Measured properties

- HfO2 (2 kg load): Vickers hardness (experimental) 1050 kgf/mm²
- Nb0.2Ti0.8 (arc-melted, quenched): Vickers hardness (experimental) 220 kgf/mm²
- Ag (film, electrodeposited, annealed at 550 C): Vickers hardness (experimental) 40 kgf/mm²
- CuAl2 (body-centered tetragonal, microhardness): Vickers hardness (experimental) 630 kgf/mm²